Values from experiment

When GaN (300 K) is measured, the bulk modulus is 204 GPa.
When MgO (isothermal, from equation-of-state fit, 300 K) is measured, the bulk modulus is 160.9 GPa.
When Ti (P63/mmc, α (hcp), derived from measured elastic constants, 298 K) is measured, the bulk modulus is 107.3 GPa.
When MgAl2O4 (Fd-3m, spinel) is measured, the bulk modulus is 194 GPa.
Researchers measured Na3As (α) and found that its bulk modulus is 24.5 GPa.
Researchers measured B (R-3m, β-rhombohedral (R-105)) and found that its bulk modulus is 205 GPa.
When Ti0.6821Nb0.2460Ta0.0361Zr0.0358 (Im-3m, β (bcc), composition converted from wt%) is measured, the bulk modulus is 113.1 GPa.
Researchers measured Au and found that its bulk modulus is 174 GPa.